compound, source, density [g/cm³]
TlPF6 (cubic), experimental, 4.6
"Ca3(SiO3OH)2(H2O)2 (powder, afwillite)", experimental, 2.647
"HAl(UO2)(PO4)(OH)3(H2O)4 (ranunculite, calculated from X-ray cell)", experimental, 3.39
NbO (NaCl-related), experimental, 7.27
"Pb (Fm-3m, fcc, X-ray density, 298 K)", experimental, 11.342
Ru (298 K), experimental, 12.06
Hg2Ba2YCu2O7.55 (X-ray density from cell volume), experimental, 7.804
"RuSb2 (Pnnm, loellingite, 298 K)", experimental, 9.18
"Tl (hexagonal, 298 K)", experimental, 11.85
"CaMgSi2O6 (C2/c, diopside, natural mineral sample)", experimental, 3.26
"FeAl2O4 (cubic, 298 K)", experimental, 4.3
AlO(OH) (boehmite), experimental, 3.071
"Mn2O3 (Ia-3, bixbyite)", experimental, 5.02
CrS (powder), experimental, 3.97
"NaCaAlF6(H2O) (P21/c, thomsenolite, measured specific gravity)", experimental, 2.98
"(NH4)2Zn(SO4)2(H2O)6 (monoclinic, 298 K)", experimental, 1.931
Li2O (293 K), experimental, 2
"TiS3 (powder, monoclinic)", experimental, 3.21
"Te2I (Pnma, orthorhombic)", experimental, 5.88
"Ca3(PO4)2 (R3c, β)", experimental, 3.08
"Na0.5Bi0.5TiO3 (R3m, rhombohedral perovskite, 298 K)", experimental, 5.826
AlMnGe (tetragonal), experimental, 5.65
"Ca0.92Na0.08FFeAs (P4/nmm, ZrCuSiAs type)", experimental, 4.84
"ThGe (Fm-3m, NaCl type)", experimental, 9.17
Zr (298 K), experimental, 6.505
"IrSb2 (P21/c, 300 K)", experimental, 10.98
BrCN (291 K), experimental, 2.01
"TbBr3 (C2/m, monoclinic)", experimental, 4.6
Cs (291 K), experimental, 1.892
LaF3 (Ce-doped), experimental, 5.9
Ba(Sc0.5Pa0.5)O3 (perovskite-type), experimental, 6.872
WO2.72, experimental, 7.7